{"formula": "TiO2 (ramsdellite type)", "source": "lab-measured", "unit cell": "a = 4.901 Å, b = 9.453 Å, c = 2.958 Å"}